Laboratory data

Si (bulk) by measurement -> density 2.33 g/cm³
NiAs2 (Pnnm, rammelsbergite) by measurement -> density 7.1 g/cm³
Cu20Pb21Cl42(OH)40 (I4/mmm, cumengeite, calculated from X-ray cell) by measurement -> density 4.66 g/cm³
Mg3P2 by measurement -> density 2.06 g/cm³
Ca(Ni0.33Ta0.67)O3 (perovskite-type) by measurement -> density 6.254 g/cm³
Cu2HgSnSe4 (I-42m, stannite, 300 K) by measurement -> density 6.531 g/cm³
Cu (commercial purity, typical value) by measurement -> density 8.91 g/cm³
La2Pb3Sn3S12 (orthorhombic, calculated from lattice parameters) by measurement -> density 5.821 g/cm³
La2S3 (β) by measurement -> density 4.98 g/cm³
MgO2 by measurement -> density 3.3 g/cm³
B (amorphous, 298 K) by measurement -> density 2.35 g/cm³
RhSbS (pyrite type, ordered, 298 K) by measurement -> density 7.79 g/cm³
FeS2 (Pnnm, marcasite, specific gravity) by measurement -> density 4.85 g/cm³
Mg2Al4Si5O18 (cordierite) by measurement -> density 2.6 g/cm³
Pd (ccp, 293 K) by measurement -> density 12.02 g/cm³
KMgCl3(H2O)6 (carnallite, specific gravity, rounded) by measurement -> density 1.6 g/cm³
Be3Al2Si6O18 (beryl, synthetic emerald) by measurement -> density 2.66 g/cm³
Cu3AsS4 (enargite, 299 K) by measurement -> density 4.46 g/cm³
SiC (P63mc, 6H, 300 K) by measurement -> density 3.2154 g/cm³
U2O5 (X-ray density) by measurement -> density 8.33 g/cm³
SiO2 (amorphous, film, deposited from SiCl2H2 + N2O at 900 C, contains some Cl) by measurement -> density 2.2 g/cm³
Ce2S3 by measurement -> density 5.25 g/cm³
UO3(H2O)2 (Pbca, β) by measurement -> density 4.9 g/cm³
Pd (fcc, 293 K) by measurement -> density 12.02 g/cm³
MnSiO3 by measurement -> density 3.58 g/cm³
Ba3BP3O12 (Eu-doped) by measurement -> density 4.17 g/cm³
CsWCl6 (C2/c) by measurement -> density 3.82 g/cm³
NiO (298 K) by measurement -> density 6.67 g/cm³
V (bcc, marked uncertain, 298 K) by measurement -> density 6.11 g/cm³
Np (Im-3m, γ) by measurement -> density 18 g/cm³
NaAlSi2O6(H2O) (Ia-3d, analcite, 298 K) by measurement -> density 2.258 g/cm³
SiC (β, cubic, theoretical) by measurement -> density 3.21 g/cm³